Measured properties

Measurements on CuInSe2 (chalcopyrite, acceptor, for Cu vacancy) yield a defect level above the valence band of 70 meV.

Measurements on C (Fd-3m, diamond, acceptor, dilute limit, for B) yield a defect level above the valence band of 370 meV.

By experiment, one obtains for InP (acceptor, cation site, for Be) a defect level above the valence band of 41 meV.

Measurements on ZnO (deep acceptor, from zero-phonon energy via Huang-Rhys analysis, for Li) yield a defect level above the valence band of 700 meV.

By experiment, one obtains for GaN (acceptor, lower Mg doping, one of two Mg-related levels, for Mg) a defect level above the valence band of 124 meV.

By experiment, one obtains for SiC (6H, acceptor, for Ga) a defect level above the valence band of 300 meV.

By experiment, one obtains for Ge (acceptor, substitutional, at liquid-helium temperature, for Al) a defect level above the valence band of 10.9 meV.

Measurements on SiC (R3m, 15R, acceptor, second hexagonal site, for Ga) yield a defect level above the valence band of 300 meV.

Measurements on GaAs (shallow acceptor, for Be) yield a defect level above the valence band of 29 meV.

By experiment, one obtains for GaAs (shallow acceptor ground state, low temperature, for Zn) a defect level above the valence band of 30.6 meV.

Measurements on GaP (acceptor, Ga site, low concentration, for Mg) yield a defect level above the valence band of 60 meV.

Measurements on CuInSe2 (I-42d, chalcopyrite, acceptor, for In vacancy) yield a defect level above the valence band of 50 meV.

Measurements on Ge (acceptor, for In) yield a defect level above the valence band of 11.61 meV.

Measurements on CdTe (acceptor, Cd site, for Li) yield a defect level above the valence band of 58 meV.

Measurements on SiC (6H, acceptor, for B, 300 K) yield a defect level above the valence band of 390 meV.

By experiment, one obtains for GaN (film, acceptor, hole density 3.9e17 cm-3 at 300 K, for Mg) a defect level above the valence band of 215 meV.